Reported measurements

Q: What ordered moment has been measured for Fe0.1Ni0.9 (polycrystal, disordered, for Fe, 298 K)?
A: 2.58 μB.